compound	saturation moment per atom (experimental) [μB]
PrNi2Fe2B (at 7.5 T, 4.2 K)	0.67
ErCo4B (P6/mmm, CeCo4B type, 4.2 K)	0.85
PuP	0.21
ZrFe2 (Fd-3m, C15 Laves, 4.2 K)	1.1
Co1.8Fe0.4Ti0.8O4 (spinel)	0.13
Sc2FeRh5B2 (P4/mbm, ordered Ti3Co5B2 type, maximum measured value)	0.33
NiMnSb (cubic)	1.3
Li(Fe0.7Al0.3)5O8 (absolute saturation, 0 K)	0.014
DyCo2B2C (extrapolated to infinite field, 1.3 K)	1
MnCoGe (P63/mmc, Ni2In type)	0.92
ErFe11Ti (I4/mmm, ThMn12 type, 4.2 K)	0.71
Ni (derived from saturation magnetisation)	0.54